Values from experiment

| compound | Pockels coefficient [pm/V], experimental |
|---|---|
| GaP (r41, unclamped, 298 K) | 1.06 |
| ZnTe (at 10600 nm, r41, unclamped (low frequency)) | 3.9 |
| KH2PO4 (at 546 nm, r63) | -10.5 |
| KNbO3 (r13) | 28 |
| LiNbO3 (at 633 nm, r33, clamped and unclamped equal, absolute value, congruent, 2.5 mol% ZrO2) | 28 |
| KH2PO4 (at 633 nm, tetragonal paraelectric, r41, unclamped, 298 K) | 8.7 |
| KH2AsO4 (r41) | 12.5 |
| CdSe (at 3390 nm, hexagonal, 6mm, r33, unclamped) | 4.3 |
| CuCl (at 3390 nm, r41, clamped) | 2.2 |
| CdS (at 10600 nm, effective rc, unclamped, magnitude only) | 5.5 |
| KH2PO4 (at 546 nm, r63, clamped, magnitude only) | 8.8 |
| LiNbO3 (r33, unclamped, congruent, 298 K) | 31.4 |
| CdS (at 630 nm, hexagonal 6mm, r33, clamped, magnitude; sign opposite to r13) | 2.4 |
| LiNbO3 (at 632.8 nm, r13, clamped, 298 K) | 7.7 |
| KH2PO4 (at 3390 nm, r63) | 9.7 |
| KH2PO4 (r63, unclamped (constant stress)) | 10.5 |
| NH4H2PO4 (r63, clamped, sign not determined) | 4.1 |
| Bi12SiO20 (at 633 nm, r41) | 5 |
| GaP (at 630 nm, cubic (-43m), r41, clamped) | 1.06 |
| Bi12SiO20 (unclamped, 298 K) | 5 |
| LiTaO3 (component not stated; the one relevant to Pockels cells) | 30.3 |
| SiO2 (r11, clamped) | 0.23 |
| KH2PO4 (at 633 nm, r41, 298 K) | 8 |
| LiNbO3 (at 633 nm, r42, unclamped (low frequency)) | 32.6 |
| Sr0.4Ba0.6Nb2O6 (tungsten bronze, r33, along c) | 150 |
| SiO2 (at 600 nm, quartz, r41 = -r52) | -0.2 |
| LiNbO3 (point group 3m, r22, unclamped) | 6.7 |
| KH2PO4 | 10.6 |
| KH2AsO4 (at 546 nm, tetragonal, r41, unclamped) | 12.5 |
| AgGaSe2 (at 1150 nm, tetragonal, r63, unclamped) | 3.9 |
| LiKSO4 (at 546 nm, rc (effective), unclamped) | 1.6 |
| BaTiO3 (at 632 nm, r42) | 820 |